Experimental results

KAlSi3O8 (P-1, at 589 nm, microcline, average over directions) | measured | refractive index 1.52
LiAlSiO4 (at 589 nm, α-eucryptite, single value) | measured | refractive index 1.572
Fe3Al2Si3O12 (at 589 nm, almandine garnet) | measured | refractive index 1.83
MgSO4(H2O) (at 589 nm, kieserite, monoclinic, single value for biaxial mineral) | measured | refractive index 1.533
MgCO3(H2O)5 (P21/m, at 589 nm, lansfordite, greatest principal value) | measured | refractive index 1.507
BaCa2Al6Si9O30(H2O)2 (at 589 nm, armenite, optically uniaxial sample, in the basal plane) | measured | refractive index 1.556
Fe2TiO5 (at 589 nm, pseudobrookite, greatest principal value) | measured | refractive index 2.42
CaNiSi2O6 (at 589 nm, clinopyroxene, least principal value) | measured | refractive index 1.7362
TiO2 (P42/mnm, at 410 nm, rutile, along c) | measured | refractive index 3.3408
NaNH4SO4(H2O)2 (at 632.8 nm, lecontite, phase I, along b, 296 K) | measured | refractive index 1.4554
CsV(SO4)2(H2O)12 (cubic alum, green light) | measured | refractive index 1.4807
Ca(OCl)2 (at 589 nm, middle principal value) | measured | refractive index 1.555
Fe5(PO4)4(OH)2(H2O)2 (at 589 nm, giniite, greatest principal value) | measured | refractive index 1.812
SiO2 (α, n_infinity, electronic long-wavelength limit, in the basal plane) | measured | refractive index 1.5352
CaAl4O7 (at 589 nm, monoclinic, greatest principal value) | measured | refractive index 1.651
YbOF (at 589 nm, tetragonal, least principal value) | measured | refractive index 1.716